Experimental results

[measured] Sr(MnO4)2(H2O)3 (298 K): density = 2.8 g/cm³